Measured properties

## ZnTe (F-43m, zincblende, on (111) plane, along in (111) plane)
Measured results
Young's modulus: 63.2 GPa

## SiC (ceramic, commercial armour ceramic, density 3.13 g/cm3)
Measured results
Young's modulus: 410 GPa

## SiC (ceramic, solid-state-sintered)
Measured results
Young's modulus: 410 GPa

## Al2O3
Measured results
Young's modulus: 345 GPa

## LiF
Measured results
Young's modulus: 90 GPa

## SiC (ceramic, sintered, typical of literature values, 293 K)
Measured results
Young's modulus: 395 GPa

## C (film, diamond, approximate value, membrane material)
Measured results
Young's modulus: 900 GPa

## Si3N4
Measured results
Young's modulus: 323 GPa

## Cu (polycrystal, drawn, 98.82% Cu)
Measured results
Young's modulus: 122.71 GPa

## Pu (α, 293 K)
Measured results
Young's modulus: 98.4 GPa

## Cu (fcc)
Measured results
Young's modulus: 110 GPa

## AuSn4 (Aea2, polycrystal, bulk cast sample, annealed)
Measured results
Young's modulus: 71 GPa

## Re
Measured results
Young's modulus: 483 GPa

## Ti3SiC2 (polycrystal, 298 K)
Measured results
Young's modulus: 343 GPa

## Cu (288 K)
Measured results
Young's modulus: 112 GPa

## Ti (film, layer in graded coating)
Measured results
Young's modulus: 140 GPa

## TiC (polycrystal, cubic, isotropic average from single-crystal data, 293 K)
Measured results
Young's modulus: 437 GPa

## SiO2 (amorphous, fused quartz fibre, 298 K)
Measured results
Young's modulus: 73 GPa

## Si3N4 (ceramic, sintered, typical value)
Measured results
Young's modulus: 290 GPa

## Cr0.88Al0.12N (Fm-3m, film, B1 NaCl type, sputtered 600 nm film on Si(100), nanocrystalline)
Measured results
Young's modulus: 242.1 GPa

## Al (Fm-3m, polycrystal, A1 (fcc))
Measured results
Young's modulus: 70 GPa

## Ge25Se75 (amorphous, 293 K)
Measured results
Young's modulus: 16.1 GPa

## SiO2 (amorphous)
Measured results
Young's modulus: 72.3 GPa

## SiC (F-43m, β, CVD material, approximate value)
Measured results
Young's modulus: 466 GPa

## Al (along [100])
Measured results
Young's modulus: 63.56 GPa

## SiC (ceramic, α, pressureless-sintered dense commercial ceramic)
Measured results
Young's modulus: 450 GPa

## MgO (polycrystal, porosity 2%, 298 K)
Measured results
Young's modulus: 295.2 GPa

## SiO2 (amorphous, film, Poisson's ratio assumed 0.18)
Measured results
Young's modulus: 66 GPa

## Al2O3 (whisker, along fibre axis)
Measured results
Young's modulus: 426.59 GPa

## ZnO
Measured results
Young's modulus: 122 GPa

## ThO2 (ceramic, unreinforced matrix)
Measured results
Young's modulus: 251 GPa

## Al6Si2O13 (ceramic, mullite, sintered, 3-10% porosity)
Measured results
Young's modulus: 145 GPa